Reported measurements

- Bi0.5Na0.5TiO3 (film, perovskite, sol-gel film on LaNiO3/Si): breakdown field (measured) 1782 kV/cm
- (Na0.2Bi0.2Ba0.2Sr0.2Ca0.2)TiO3 (ceramic): breakdown field (measured) 145 kV/cm
- Ba0.4Sr0.6TiO3 (ceramic, approximate): breakdown field (measured) 150 kV/cm
- AlN (ceramic, sintered): breakdown field (measured) 150 kV/cm
- Si (semi-insulating): breakdown field (measured) 300 kV/cm
- SrTiO3 (film, Au/film/La0.67Sr0.33MnO3 capacitor, positive field): breakdown field (measured) 6800 kV/cm
- Pb0.92La0.08Zr0.52Ti0.48O3 (film, PLZT 8/52/48, about 3 um thick polycrystalline film on LaNiO3/Ni): breakdown field (measured) 1600 kV/cm
- Na0.47Bi0.47Ba0.06TiO3 (film): breakdown field (measured) 3310 kV/cm
- (Ba0.7Sr0.3)0.995Nd0.005Ti0.995Mn0.005O3 (ceramic, 91-98% dense, from P-E loops at 10 Hz, 298 K): breakdown field (measured) 90.5 kV/cm
- PbZrO3 (film, perovskite, 260-270 nm film with thin LaNiO3 interlayer on Pt/Ti/SiO2/Si, Weibull 63.2%): breakdown field (measured) 664.4 kV/cm
- BN (polycrystal, hexagonal, pyrolytic, in vacuum below 1e-6 Torr, 873 K): breakdown field (measured) 2750 kV/cm
- Pb0.94La0.04ZrO3 (film, perovskite, about 260 nm thick film): breakdown field (measured) 1363 kV/cm
- Pb0.91La0.06ZrO3 (film, perovskite, about 260 nm thick film): breakdown field (measured) 1541 kV/cm
- SrTiO3 (ceramic, Weibull-statistic breakdown strength, approximate, 298 K): breakdown field (measured) 300 kV/cm
- Pb(Mg0.3Nb0.6Ti0.1)O3 (film, 1000 nm thick): breakdown field (measured) 1920 kV/cm
- Ca0.85Sm0.1TiO3 (ceramic, A-site vacancies): breakdown field (measured) 547 kV/cm
- TiO2 (film): breakdown field (measured) 1800 kV/cm
- TiO2 (ceramic, typical value for capacitor ceramic): breakdown field (measured) 150 kV/cm
- Na0.5Bi0.5Ti0.7Hf0.1Zr0.1Sn0.1O3 (film, relaxor ferroelectric film): breakdown field (measured) 4581 kV/cm
- Bi0.46Na0.46Ba0.08TiO3 (film, at 1 kHz, sol-gel film about 1200 nm thick, 298 K): breakdown field (measured) 1112 kV/cm
- Ba0.3Sr0.7TiO3 (ceramic, approximate value): breakdown field (measured) 90 kV/cm
- Na0.2914Bi0.2914Ba0.0372Ca0.266La0.076TiO3 (ceramic, 0.12 mm thick): breakdown field (measured) 640 kV/cm
- AlN (ceramic, typical substrate value): breakdown field (measured) 155 kV/cm
- Al2O3 (ceramic, 99.5% alumina substrate): breakdown field (measured) 87 kV/cm